Experimental results

- BiCuMg (CaF2 type): unit cell (measured) a = 6.26 Å
- MoS2 (R3m, 3R): unit cell (measured) a = 3.17 Å
- ZrB2 (P6/mmm, AlB2 type): unit cell (measured) c = 3.53 Å
- La3Co (orthorhombic): unit cell (measured) a = 7.28 Å, b = 10.09 Å, c = 6.58 Å
- MgAl2O4 (Fd-3m, H1_1 (spinel type)): unit cell (measured) a = 8.09 Å
- SrHg (Pm-3m, B2): unit cell (measured) a = 3.96 Å
- Fe2.7Mn0.3C (cementite): unit cell (measured) a = 5.06 Å, b = 6.75 Å, c = 4.51 Å
- La2O3 (P-3m1, hexagonal La2O3 type): unit cell (measured) a = 3.93 Å, c = 6.12 Å
- KHCO3 (monoclinic): unit cell (measured) a = 15.1 Å, c = 3.68 Å
- N2 (P213, α, 21 K): unit cell (measured) a = 5.67 Å
- Mo3C2 (α, cubic, rapidly cooled): unit cell (measured) a = 4.28 Å
- NaO2 (cubic (II), below -50 C): unit cell (measured) a = 5.46 Å
- LaVO3 (perovskite, doubled cubic or pseudocubic cell, 8 ABX3 formulas): unit cell (measured) a = 7.84 Å
- HoMnO3 (P63cm, hexagonal): unit cell (measured) a = 6.14 Å, c = 11.42 Å
- CaMnSi2O6 (johannsenite, 298 K): unit cell (measured) a = 9.98 Å, b = 9.16 Å, c = 5.29 Å
- Co(OH)Cl: unit cell (measured) a = 5.75 Å, b = 6.6 Å, c = 11.38 Å
- MgB1.8O0.2 (P6/mmm, polycrystal, AlB2 type): unit cell (measured) a = 3.08 Å, c = 3.52 Å
- Nd0.87Co4Sb9.94Ge2.28 (powder, filled skutterudite): unit cell (measured) a = 8.95 Å
- GaCeTe3 (hexagonal): unit cell (measured) a = 10.54 Å, c = 6.46 Å
- TiO2 (brookite): unit cell (measured) a = 9.16 Å, b = 5.45 Å, c = 5.15 Å
- Ba2CdFeAl2F14 (BaMnGaF7 type): unit cell (measured) a = 13.69 Å, b = 5.25 Å, c = 14.59 Å
- KBO2 (R-3c): unit cell (measured) a = 12.77 Å, c = 7.35 Å
- Rb4Cu8Ge3S12 (cubic): unit cell (measured) a = 17.51 Å
- CoBe (Pm-3m, CsCl type): unit cell (measured) a = 2.62 Å
- FeS2 (marcasite): unit cell (measured) a = 4.45 Å, b = 5.42 Å, c = 3.39 Å
- WO3 (γ (monoclinic, P12_1/n1), 573 K): unit cell (measured) a = 7.33 Å, b = 7.56 Å, c = 7.73 Å
- BeB12 (tetragonal, 300 K): unit cell (measured) a = 8.8 Å, c = 5.08 Å
- GdCo12B6 (R-3m, SrNi12B6 type, 298 K): unit cell (measured) c = 7.45 Å
- Mn3O4 (I41/amd, hausmannite (α, tetragonal distorted spinel), 723 K): unit cell (measured) a = 5.76 Å, c = 9.47 Å
- La1.825Sr0.175CuO4 (I4/mmm, powder, K2NiF4 type, nominal Sr content, oxygen content not fixed): unit cell (measured) a = 3.77 Å, c = 13.23 Å
- NaCeSr3(PO4)3F (P-3, belovite-(Ce)): unit cell (measured) a = 9.69 Å, c = 7.2 Å
- LiFeSO4F (triplite): unit cell (measured) a = 13.02 Å, b = 6.4 Å, c = 9.83 Å